Pb (fcc) by measurement -> vacancy migration energy 0.43 eV